Measured properties

formula, source, static permittivity
"LiNbO3 (along c, 298 K)", lab-measured, 27
"Si (diamond cubic, 300 K)", lab-measured, 11.9
"Ag3AsS3 (proustite, unclamped, at 20 MHz, along c, 298 K)", lab-measured, 20
NaBr (bulk), lab-measured, 5.99
"BN (film, RF sputtered film)", lab-measured, 4
"Al23O27N5 (ALON, microwave, 35 GHz)", lab-measured, 9.28
InSb (300 K), lab-measured, 17.72
"Ba1.6Na1.4Li0.4Nb5O15 (tetragonal tungsten bronze, along c)", lab-measured, 50
"LiNbO3 (film, sputtered, (006) textured, on Pt on silicon, along c)", lab-measured, 30
"BaTiO3 (at 3 GHz, 298 K)", lab-measured, 600
"Sr(La0.5Nb0.5)O3 (ceramic, microwave frequency)", lab-measured, 37
"Pb0.5Sr0.5Ti0.5Zr0.5O3 (film, perovskite, at 10 kHz, maximum over DC bias sweep, annealed at 650 C, 298 K)", lab-measured, 220